Laboratory data

[measured] ThPtAl (P-62m, Fe2P type, along a): unit cell = a = 7.271 Å
[measured] Sr (fcc): unit cell = a = 6.05 Å